Table 6. Band gap of some solids
Material	E_g (eV)
Pb₂V₃Se₅O₁₈	3.14
VH0.5	0
VRu	0
vanadium(IV) oxide (VO₂)	0.65